- C (polycrystal, graphite, pyrolytic graphite, in the basal plane, 2478 K): thermal conductivity (lab-measured) 69 W/(m K)
- NbB2 (P6/mmm, AlB2 type, 293 K): thermal conductivity (lab-measured) 17 W/(m K)